{"formula": "Pt (298 K)", "source": "experimental", "thermal conductivity [W/(m K)]": 69.45}
{"formula": "Eu (150 K)", "source": "experimental", "thermal conductivity [W/(m K)]": 17}
{"formula": "SiC (film, 1800 K)", "source": "experimental", "thermal conductivity [W/(m K)]": 26.3}
{"formula": "W2B5 (293 K)", "source": "experimental", "thermal conductivity [W/(m K)]": 31.8}
{"formula": "SiC (ceramic, 1.5-2.5% porosity, mixed alpha and beta, up to 5% free silicon, 573 K)", "source": "experimental", "thermal conductivity [W/(m K)]": 82.6}
{"formula": "SiO2 (amorphous, fused silica, 773 K)", "source": "experimental", "thermal conductivity [W/(m K)]": 2.07}
{"formula": "Pd (300 K)", "source": "experimental", "thermal conductivity [W/(m K)]": 71.8}
{"formula": "Si (amorphous, film, LPCVD 520 C, 53 nm thick, 300 K)", "source": "experimental", "thermal conductivity [W/(m K)]": 1.5}
{"formula": "CaCO3 (R-3c, calcite, 83 K)", "source": "experimental", "thermal conductivity [W/(m K)]": 20}
{"formula": "MgO (cubic)", "source": "experimental", "thermal conductivity [W/(m K)]": 50}
{"formula": "ZrO2 (ceramic, cubic, approximate)", "source": "experimental", "thermal conductivity [W/(m K)]": 2.09}
{"formula": "Ge (300 K)", "source": "experimental", "thermal conductivity [W/(m K)]": 65.3}
{"formula": "Si3N4 (ceramic, β, tape-cast, grain-oriented, along stacking direction)", "source": "experimental", "thermal conductivity [W/(m K)]": 52}
{"formula": "C (diamond)", "source": "experimental", "thermal conductivity [W/(m K)]": 1100}
{"formula": "B (β, 300 K)", "source": "experimental", "thermal conductivity [W/(m K)]": 27.6}
{"formula": "AlN (film, 400 nm film, 83% N2/Ar, interface resistance separated)", "source": "experimental", "thermal conductivity [W/(m K)]": 10.37}
{"formula": "KH2PO4 (tetragonal, in the basal plane, 298 K)", "source": "experimental", "thermal conductivity [W/(m K)]": 1.76}
{"formula": "SiO2 (quartz, along a, 298 K)", "source": "experimental", "thermal conductivity [W/(m K)]": 5.4}
{"formula": "TiC (ceramic, 293 K)", "source": "experimental", "thermal conductivity [W/(m K)]": 32}
{"formula": "Fe (polycrystal, Armco iron, 273 K)", "source": "experimental", "thermal conductivity [W/(m K)]": 75.3}
{"formula": "Cu3AsS4 (300 K)", "source": "experimental", "thermal conductivity [W/(m K)]": 3.02}
{"formula": "TiB2 (P6/mmm, AlB2 type, 323 K)", "source": "experimental", "thermal conductivity [W/(m K)]": 58.6}
{"formula": "Ti (α)", "source": "experimental", "thermal conductivity [W/(m K)]": 17}
{"formula": "Si (undoped, 298 K)", "source": "experimental", "thermal conductivity [W/(m K)]": 145}
{"formula": "Cs (80 K)", "source": "experimental", "thermal conductivity [W/(m K)]": 41}
{"formula": "NaCl (293 K)", "source": "experimental", "thermal conductivity [W/(m K)]": 6.7}
{"formula": "CaF2 (crystal 1, 421 K)", "source": "experimental", "thermal conductivity [W/(m K)]": 5.9}
{"formula": "Li (298 K)", "source": "experimental", "thermal conductivity [W/(m K)]": 76.8}
{"formula": "Mg2Si (330 K)", "source": "experimental", "thermal conductivity [W/(m K)]": 10.5}
{"formula": "Pt", "source": "experimental", "thermal conductivity [W/(m K)]": 65}
{"formula": "SiC (polycrystal, pure, dense; approximate, 300 K)", "source": "experimental", "thermal conductivity [W/(m K)]": 300}
{"formula": "BN (ceramic, perpendicular to hot-pressing direction, 573 K)", "source": "experimental", "thermal conductivity [W/(m K)]": 28.9}